Researchers measured Fe (dilute, for Cu, 1184 to 1665 K) and found that its activation energy of diffusion is 3.0613 eV.
When B4C (ceramic, implanted helium-3, low dose, for He) is measured, the activation energy of diffusion is 0.52 eV.